Laboratory data

In the laboratory, Mg0.8Fe0.2SiO3 (orthorhombic pyroxene, 298 K) shows an elastic constant C33 of 210 GPa. In the laboratory, Mg shows an elastic constant C33 of 59 GPa. In the laboratory, Cd (hexagonal, 298 K) shows an elastic constant C33 of 51 GPa. According to lab measurements, LiNbO3 (trigonal, constant electric field) has an elastic constant C33 of 245 GPa.